{"formula": "Cu (cubic, 0 K)", "source": "lab-measured", "transverse speed of sound [km/s]": 2.3}
{"formula": "Ta2O5 (film, textured polycrystalline sputtered film)", "source": "lab-measured", "transverse speed of sound [km/s]": 2.6}
{"formula": "CaSO4 (anhydrite)", "source": "lab-measured", "transverse speed of sound [km/s]": 3.4}
{"formula": "Er", "source": "lab-measured", "transverse speed of sound [km/s]": 1.8}
{"formula": "Hg2Cl2 (I4/mmm, tetragonal, polarised along [110], along [1-10], 300 K)", "source": "lab-measured", "transverse speed of sound [km/s]": 0.35}
{"formula": "SiO2 (amorphous, fused quartz)", "source": "lab-measured", "transverse speed of sound [km/s]": 3.8}
{"formula": "Mg0.8Fe0.2SiO3 (bronzite, displacement along [010], along [100])", "source": "lab-measured", "transverse speed of sound [km/s]": 4.8}
{"formula": "As2Te3", "source": "lab-measured", "transverse speed of sound [km/s]": 1}
{"formula": "GaSb (F-43m, zincblende, along [001], 300 K)", "source": "lab-measured", "transverse speed of sound [km/s]": 2.8}
{"formula": "RbNiF3 (hexagonal, propagation along X axis, (c11-c12)/2 shear mode, in the basal plane)", "source": "lab-measured", "transverse speed of sound [km/s]": 2.7}
{"formula": "GaAs (zincblende, along [100], 300 K)", "source": "lab-measured", "transverse speed of sound [km/s]": 3.3}
{"formula": "Sr(NO3)2 (along [100], 293 K)", "source": "lab-measured", "transverse speed of sound [km/s]": 2.2}